{"formula": "B(OH)3 (at 589 nm, sassolite, least principal value)", "source": "experimental", "refractive index": 1.3}
{"formula": "CdTe (at 590 nm)", "source": "experimental", "refractive index": 2.9}
{"formula": "RbClO4 (at 486 nm, orthorhombic, greatest principal value)", "source": "experimental", "refractive index": 1.5}
{"formula": "BiOCl (P4/nmm, at 589 nm, bismoclite, in the basal plane)", "source": "experimental", "refractive index": 2.1}
{"formula": "K2Mg(SO4)2(H2O)6 (at 589 nm, picromerite, greatest principal value)", "source": "experimental", "refractive index": 1.5}
{"formula": "C (at 404.7 nm, diamond)", "source": "experimental", "refractive index": 2.5}
{"formula": "CoSiF6(H2O)6 (at 589 nm, trigonal, along c)", "source": "experimental", "refractive index": 1.4}
{"formula": "BeAl2O4 (at 589 nm, chrysoberyl, greatest principal value)", "source": "experimental", "refractive index": 1.8}
{"formula": "Pu2(SO4)3(H2O)5 (at 589 nm, middle principal value)", "source": "experimental", "refractive index": 1.6}
{"formula": "NiO (Fm-3m, at 671 nm, bunsenite, rock-salt)", "source": "experimental", "refractive index": 2.3}
{"formula": "SrTiO3 (at 589.3 nm, 298 K)", "source": "experimental", "refractive index": 2.4}
{"formula": "CaAl2Si2O8 (at 589 nm, anorthite, least principal value)", "source": "experimental", "refractive index": 1.6}
{"formula": "FeCr2O4 (Fd-3m, at 589 nm, chromite)", "source": "experimental", "refractive index": 2.2}
{"formula": "AgAsS2 (at 671 nm, biaxial phase formed on heating trechmannite, least principal value)", "source": "experimental", "refractive index": 2.5}
{"formula": "KAlSi3O8 (C2/m, at 589 nm, orthoclase, middle principal value)", "source": "experimental", "refractive index": 1.5}
{"formula": "GaSb (298 K)", "source": "experimental", "refractive index": 3.8}
{"formula": "(NH4)2Cr2O7 (at 589 nm, middle principal value)", "source": "experimental", "refractive index": 1.8}
{"formula": "Ca2Mn3Si3O12(OH) (at 589 nm, orientite, greatest principal value)", "source": "experimental", "refractive index": 1.8}
{"formula": "Cs2Fe(SO4)2(H2O)6 (at 671 nm, greatest principal value)", "source": "experimental", "refractive index": 1.5}
{"formula": "CaBe(PO4)F (P21/c, at 589 nm, herderite, least principal value)", "source": "experimental", "refractive index": 1.6}
{"formula": "KAlSiO4 (at 589 nm, kalsilite, anisotropic crystal)", "source": "experimental", "refractive index": 1.5}
{"formula": "Tl2Cu(SeO4)2(H2O)6 (at 589 nm, monoclinic, greatest principal value)", "source": "experimental", "refractive index": 1.7}
{"formula": "K0.778Na0.222AlSi3O8 (at 589 nm, sanidine, middle principal value)", "source": "experimental", "refractive index": 1.5}
{"formula": "Al2(PO4)(VO4)(H2O)6 (P2/m, at 589 nm, metaschoderite, middle principal value)", "source": "experimental", "refractive index": 1.6}